Experiments find that SbF3 has a unit cell of a = 7.26 Å, b = 7.46 Å, c = 4.95 Å. Experiment gives UB4 (tetragonal, ThB4 type) a unit cell of a = 7.075 Å, c = 3.979 Å. Experiment gives Ba3La2(CO3)5F2 a unit cell of a = 21.472 Å, b = 5.098 Å, c = 13.325 Å. Experiments find that Ag2PbGeS4 (orthorhombic) has a unit cell of a = 10.239 Å. Experiment gives In2Mo6Se6 (P63/m) a unit cell of c = 4.497 Å. Experiment gives Cd(OH)2 (P-3m1, brucite) a unit cell of a = 3.47 Å. Experiments find that LiFePO4 (olivine) has a unit cell of a = 10.318 Å, b = 6.004 Å, c = 4.694 Å. Experiments find that IrS2 (orthorhombic) has a unit cell of a = 19.78 Å, b = 5.624 Å, c = 3.565 Å. Experiments find that Ca2P6O17 has a unit cell of a = 5.753 Å, b = 18.265 Å, c = 7.625 Å. Experiments find that MnO2 (β, pyrolusite) has a unit cell of c = 2.874 Å. Experiments find that Li46.0H5.8Na5.1K0.1Al57Si135O384 (powder, zeolite Y, anhydrous (dehydrated) zeolite, 298 K) has a unit cell of a = 24.45 Å. Experiments find that K8Ge44 (clathrate I) has a unit cell of a = 10.668 Å. Experiment gives BAs (100 K) a unit cell of a = 4.774 Å. Experiment gives KTaWO6 (Fd-3m, powder, cubic pyrochlore-related) a unit cell of a = 10.47 Å. Experiments find that AuCl(PCl3) (monoclinic) has a unit cell of a = 7.23 Å, b = 14.62 Å, c = 6.19 Å. Experiment gives PuPt2 (Fd-3m, MgCu2 type) a unit cell of a = 7.631 Å. Experiment gives LiHf2(PO4)3 (hexagonal axes) a unit cell of a = 8.82 Å, c = 22.03 Å. Experiments find that PbGd3Nb6Cl15O6 (Pn-3, cubic) has a unit cell of a = 14.009 Å. Experiment gives CdTm2S4 (Fd-3m, spinel) a unit cell of a = 11.1 Å. Experiments find that CaIrO3 (post-perovskite (CaIrO3 type)) has a unit cell of a = 3.144 Å, b = 9.862 Å, c = 7.297 Å. Experiments find that KC16 (KC16 type) has a unit cell of a = 4.94 Å, c = 17.45 Å. Experiments find that YBa2(Cu0.95Co0.05)3O7 (polycrystal, tetragonal 123, oxygen-annealed, nominal oxygen content 7) has a unit cell of a = 3.87 Å, b = 3.871 Å, c = 11.622 Å. Experiments find that CdS (P63mc, wurtzite) has a unit cell of a = 4.137 Å, c = 6.717 Å. Experiments find that NaBrO3 (P213, 298.2 K) has a unit cell of a = 6.707 Å. Experiments find that Ca5(SiO4)2(SO4) (ternesite, setting with c < a < b) has a unit cell of b = 15.408 Å. Experiment gives W2C (P63/mmc, Fe2N type) a unit cell of a = 2.998 Å, c = 4.722 Å. Experiments find that RbGd(SO4)2(H2O)4 (powder) has a unit cell of a = 6.518 Å, b = 18.879 Å, c = 8.693 Å. Experiment gives LaAlO3 (pseudo-cubic cell, substrate) a unit cell of a = 3.79 Å. Experiments find that CsRbKPrF7 (cubic, (NH4)3ZrF7 type) has a unit cell of a = 9.523 Å. Experiments find that Ba4Al2Ti10O27 has a unit cell of a = 19.737 Å, b = 11.349 Å, c = 9.837 Å. Experiment gives Sr5Al5Si21N35O2 a unit cell of a = 23.614 Å, b = 7.487 Å, c = 9.059 Å. Experiment gives Cs2NaSbCl6 (powder, cubic) a unit cell of a = 10.77 Å.